Na0.227K0.004Ca0.769Al1.769Si2.231O8 (powder, transitional anorthite, low (bytownite), natural) by measurement -> unit cell a = 8.174 Å, b = 12.865 Å, c = 14.186 Å
Al2SiO5 (andalusite) by measurement -> unit cell a = 7.79 Å, b = 7.91 Å, c = 5.56 Å
CuVO3 (CuVO3 I, triclinic distorted ilmenite, 298 K) by measurement -> unit cell a = 4.967 Å, b = 5.404 Å, c = 4.914 Å
YBa2Cu2.95Ni0.05O7 (ceramic, nominal composition, oxygen content 7-delta) by measurement -> unit cell a = 3.831 Å, b = 3.879 Å, c = 11.671 Å
Y13Ba20Cu33O68 (oxygen content 68-δ) by measurement -> unit cell a = 3.815 Å, b = 3.878 Å, c = 128.116 Å
La0.5Ca0.5Mn0.99Sn0.01O3 (powder, orthorhombic Pnma) by measurement -> unit cell a = 5.418 Å, b = 7.64 Å, c = 5.427 Å
AlBr3 (AlBr3 type, monoclinic) by measurement -> unit cell c = 10.17 Å
K(Cr0.5Na0.5)F3 (ordered perovskite, (NH4)3FeF6 type) by measurement -> unit cell a = 8.266 Å
W2As3 (monoclinic) by measurement -> unit cell a = 13.346 Å, b = 3.278 Å, c = 9.599 Å
C2.05FH0.18 (first-stage, hexagonal, average interlayer distance, layers not in registry) by measurement -> unit cell c = 6.25 Å
K3B3O4(OH)4(H2O)2 by measurement -> unit cell a = 7.81 Å, b = 13.71 Å, c = 8.8 Å
ZnIn2S4 (polytype IIIa) by measurement -> unit cell a = 3.873 Å, c = 37.067 Å
Cu (face-centered cubic, printed as angstrom, possibly old kX scale, 293 K) by measurement -> unit cell a = 3.607 Å
MnO2H (orthorhombic, Pbnm setting) by measurement -> unit cell a = 4.58 Å, b = 10.76 Å, c = 2.89 Å
HfO2 (monoclinic) by measurement -> unit cell a = 5.119 Å
FeGe(OH)6 (P42/n, stottite) by measurement -> unit cell a = 7.55 Å, c = 7.47 Å